Hg₃In₂Te₆
Bandgap: 0.72 eV

TlInTe₂
Bandgap: 0.86 eV